{"formula": "Au0.51Cd0.49 (Pm-3m, B2, for Au, 623 to 873 K)", "source": "measured", "activation energy of diffusion [kcal/mol]": 30}
{"formula": "Fe (Fm-3m, polycrystal, γ, for Cu, 1073 to 1473 K)", "source": "measured", "activation energy of diffusion [kcal/mol]": 61}
{"formula": "Fe (Fm-3m, γ, for Mo)", "source": "measured", "activation energy of diffusion [kcal/mol]": 57.7}
{"formula": "Fe (polycrystal, α, for Fe, 1081 to 1157 K)", "source": "measured", "activation energy of diffusion [kcal/mol]": 57.5}